- SiC (3C, 300 K): density (measured) 3.2 g/cm³
- Fe3C: density (measured) 7.69 g/cm³
- Al4GeO8: density (measured) 3.63 g/cm³
- La3Ni0.5SnS7 (hexagonal, calculated from lattice parameters): density (measured) 4.767 g/cm³
- FeSO4(H2O)7 (copperas, 287.65 K): density (measured) 1.899 g/cm³
- Pt (initial density of shock-test sample): density (measured) 21.419 g/cm³
- NiS (R3m, millerite): density (measured) 5.3 g/cm³
- AgCuSe (orthorhombic, phase coexisting with Cu2Se in Ag0.4Cu1.6Se crystal, 373 K): density (measured) 7.886 g/cm³